Measured properties

Q: What formation enthalpy has been measured for FeI2 (298 K)?
A: -110 kJ/mol.

Task: give the experimental result for CsIO3 (298 K).
Answer: formation enthalpy -526.3 kJ/mol

Q: What formation enthalpy has been measured for PrO2 (298 K)?
A: -974.9 kJ/mol.

Q: What formation enthalpy has been measured for LaSe (cubic, 298 K)?
A: -405 kJ/mol.

Q: What formation enthalpy has been measured for LaNiCu4 (298 K)?
A: -93.3 kJ/mol.

Task: give the experimental result for C (Fd-3m, diamond, relative to graphite, 298.15 K).
Answer: formation enthalpy 1.8 kJ/mol

Q: What formation enthalpy has been measured for YbF3?
A: -1569.8 kJ/mol.

Q: What formation enthalpy has been measured for Al4C3 (298.15 K)?
A: -208.8 kJ/mol.

Task: give the experimental result for MgCl2 (298 K).
Answer: formation enthalpy -641 kJ/mol

Task: give the experimental result for Na2SO4 (thenardite).
Answer: formation enthalpy -1387 kJ/mol

Task: give the experimental result for Ca2FeAl2Si3O12(OH) (epidote, 298 K).
Answer: formation enthalpy -6460 kJ/mol

Q: What formation enthalpy has been measured for CaF2 (298 K)?
A: -1225.2 kJ/mol.